Experiments find that PbFe2(AsO4)2(OH)2 (at 589 nm, carminite, natural mineral, Cornwall, least principal value) has a refractive index of 2.05. Experiment gives Ca4Al2O6Cl2(H2O)10 (at 589 nm, along c) a refractive index of 1.535. Experiment gives Er2Ge2O7 (α) a refractive index of 1.89. Experiment gives B (polycrystal, at 550 nm, about 1000 ppm impurities, mainly carbon) a refractive index of 3.42. Experiment gives Ba0.39Sr0.61Nb2O6 (at 532.1 nm, along c) a refractive index of 2.324. Experiments find that PbAl2(CO3)2(OH)4(H2O) (at 589 nm, dundasite, least principal value) has a refractive index of 1.603. Experiments find that NaCl (optical frequencies) has a refractive index of 1.54. Experiment gives NH4NO3 (Pmmn, at 589 nm, orthorhombic, G0_11, least principal value) a refractive index of 1.411. Experiments find that GaP (F-43m, zincblende, at photon energy near the band gap, 300 K) has a refractive index of 3.452. Experiment gives SiO2 (amorphous, film, at 550 nm, dip-coated sol-gel film) a refractive index of 1.455. Experiments find that Al4(SO4)(OH)10(H2O)10 (at 589 nm, paraluminite, middle principal value) has a refractive index of 1.471. Experiment gives (NH4)3HfF7 (at 589 nm, cubic) a refractive index of 1.426. Experiments find that Mg3(PO4)2 (P21/c, at 589 nm, farringtonite, natural mineral, least principal value) has a refractive index of 1.54. Experiment gives NH4Ce(SO4)2(H2O)4 (n_x of biaxial crystal, least principal value) a refractive index of 1.526. Experiments find that RbH2AsO4 (at 656 nm, along c) has a refractive index of 1.52. Experiment gives NaCl (approximate, over main infrared transmission range) a refractive index of 1.5. Experiments find that CoSO4(H2O)7 (C2/c, at 589 nm, monoclinic, greatest principal value) has a refractive index of 1.489. Experiments find that LaF3 (film, at 550 nm, heated substrate, slightly inhomogeneous) has a refractive index of 1.59. Experiment gives MgAl2O4 (Fd-3m, at 589 nm, spinel, rounded value) a refractive index of 1.72. Experiment gives BaSnO3 (at 800 nm, melt-grown) a refractive index of 2.07. Experiment gives CeO2 (film, at 550 nm) a refractive index of 2.22. Experiments find that Sr10(PO4)6(CO3) (at 589 nm, hexagonal, in the basal plane) has a refractive index of 1.644. Experiments find that AgCl (at 4300 nm) has a refractive index of 2. Experiments find that LiNbO3 (at 590 nm, along c) has a refractive index of 2.187. Experiments find that CuFe6(PO4)4(OH)8(H2O)4 (P-1, at 589 nm, chalcosiderite, middle principal value) has a refractive index of 1.84. Experiments find that AlAs (long-wavelength electronic limit n_inf, extrapolated) has a refractive index of 2.857. Experiment gives NH4F (at 589 nm, solid) a refractive index of 1.315. Experiment gives Be2(OH)(BO3) (Pbca, at 589 nm, hambergite, natural crystal, Sweden, middle principal value) a refractive index of 1.5908. Experiment gives KCl (infrared window material) a refractive index of 1.5. Experiments find that CaSi6Al2O16(H2O)5 (at 589 nm, heulandite, middle principal value) has a refractive index of 1.498. Experiment gives AlPO4 (at 632.8 nm, α, along c) a refractive index of 1.53. Experiment gives Al2SiO5 (P-1, at 589 nm, kyanite, greatest principal value) a refractive index of 1.731.